Values from experiment

CdTe | experimental | unit cell a = 6.46 Å
SrFCl (P4/nmm, E0_1 type) | experimental | unit cell a = 4.11 Å
Ce0.67Th0.33S (Fm-3m, NaCl type) | experimental | unit cell a = 5.737 Å
Be5Fe (Fd-3m, C15, stable only above about 1000 C) | experimental | unit cell a = 5.88 Å
LiNb3O8 (P21/a setting) | experimental | unit cell a = 15.262 Å, b = 5.033 Å, c = 7.457 Å
AuZn (β' cP2) | experimental | unit cell a = 3.15 Å
CuPd (β, cP2) | experimental | unit cell a = 2.96 Å
Zn0.99Ti0.01O (P63mc, powder, wurtzite, nominal composition) | experimental | unit cell c = 5.21 Å
Na4SnTe4 (orthorhombic) | experimental | unit cell a = 8.658 Å, b = 8.84 Å, c = 15.269 Å
Ca4Al8Si28O72(H2O)28 (stellerite, natural, orthorhombic, Ca4.01Na0.22Al8.11Si27.83) | experimental | unit cell a = 13.583 Å, b = 18.237 Å, c = 17.845 Å
Nb2C (γ, hcp) | experimental | unit cell c = 4.959 Å
YOCl (R-3m, trigonal, YOF type) | experimental | unit cell a = 3.776 Å, c = 27.95 Å